Band gap
- cobalt gallate: 3.55 eV
- UCoAl: 0 eV